| compound | superconducting temperature [K], measured |
|---|---|
| C (Fd-3m, film, diamond, heavily boron-doped) | 1.9 |
| Ti0.7405Nb0.1200Mo0.1395 (annealed 1050 C and water quenched) | 5.42 |
| Ta2Pd0.92S5 | 6 |
| BiNb3 (Pm-3n, A15, high pressure and temperature sample) | 3.05 |
| Ta2B | 5.4 |
| B0.3Ru0.7 (D102) | 2.58 |
| Y0.7Pr0.3Ba2Cu3O7 (oxygen content 7-delta) | 60.6 |
| LaTl3 (Pm-3m, Cu3Au type) | 1.57 |
| VN (Fm-3m, NaCl type, 1% vacancies) | 8.5 |
| Tl2Ba2Ca2Cu3O10 (ceramic, Tl-2223, onset, approximate) | 119 |
| Pb2Sr2Pr0.5Ca0.5Cu3O8 (approximate) | 60 |
| Bi1.6Pb0.4SrLaCuO6 (Bi-2201, annealed in N2, nominal oxygen content) | 23 |
| Ba0.65K0.35BiO3 | 24 |
| Tl2Mo6Se6 (approximate) | 3 |
| Pb0.55Bi0.45 (amorphous) | 7 |
| MgB2 | 38 |
| RhW | 3.4 |
| Ti3Ir (Pm-3n, A15) | 4.2 |
| Cd2Re2O7 | 1 |
| Sn (amorphous, film, deposited on liquid-helium-cooled substrate) | 4.5 |
| Bi2Sr2CaCu2O8 (film, Bi-2212, c-axis oriented film on MgO, annealed at 870 C in air and quenched) | 85 |
| Zr3Bi (Pm-3n, A15) | 3.4 |
| Rh2Sr (Fd-3m, C15, MgCu2 type Laves) | 6.2 |
| V3Si (crystalline) | 17 |